According to lab measurements, Co (heat of atomization) has a cohesive energy of 425 kJ/mol. In the laboratory, Ru (atomization enthalpy at 298 K, 298 K) shows a cohesive energy of 643 kJ/mol.